Values from experiment

According to lab measurements, Si (low field, 298 K) has an electron mobility of 1350 cm²/(V s).

In the laboratory, In2O3 (amorphous, film, undoped, approximate, deposited at room temperature without irradiation, Hall, 298 K) shows an electron mobility of 32 cm²/(V s).

According to lab measurements, Rb (Hall, 298 K) has an electron mobility of 37.9 cm²/(V s).

According to lab measurements, Al0.67Ga0.33N (film, 1.9e+14 carriers per cm³, undoped, n-type, before hydrogen plasma treatment) has an electron mobility of 19.1 cm²/(V s).